According to lab measurements, Si has a shear modulus of 68.8 GPa.